{"formula": "Al2O3 (ceramic, ceramic of density 3800 kg/m3)", "source": "measured", "heat capacity [J/(mol K)]": 82}
{"formula": "Al (298 K)", "source": "measured", "heat capacity [J/(mol K)]": 24}
{"formula": "Bi2Te3", "source": "measured", "heat capacity [J/(mol K)]": 120}
{"formula": "AgBr (cubic, 273 K)", "source": "measured", "heat capacity [J/(mol K)]": 54}
{"formula": "Y2O3 (300 K)", "source": "measured", "heat capacity [J/(mol K)]": 108}
{"formula": "ZnS (F-43m, zincblende, 273 to 373 K)", "source": "measured", "heat capacity [J/(mol K)]": 47}
{"formula": "Mg(NO3)2(H2O)6 (solid)", "source": "measured", "heat capacity [J/(mol K)]": 472}
{"formula": "Au (293 K)", "source": "measured", "heat capacity [J/(mol K)]": 25}